Experiment gives Re (hcp, 293 K) a thermal conductivity of 48.1 W/(m K).

Experiment gives Al2O3 (ceramic, 99.7 wt% commercial sintered alumina, specific density above 3.7, 1273 K) a thermal conductivity of 5 W/(m K).

Experiment gives Sr3Y(BO3)3 (Yb-doped) a thermal conductivity of 1.8 W/(m K).

Experiments find that Si3N4 (ceramic, hot pressed) has a thermal conductivity of 29.5 W/(m K).

Experiment gives Mo (1800 K) a thermal conductivity of 91 W/(m K).

Experiment gives SiO2 (low quartz, along c, 298 K) a thermal conductivity of 11.3 W/(m K).

Experiment gives Ag (fcc, 373 K) a thermal conductivity of 418 W/(m K).

Experiments find that Ni (polycrystal, fcc, 99.97% min purity commercial nickel, 255 K) has a thermal conductivity of 91 W/(m K).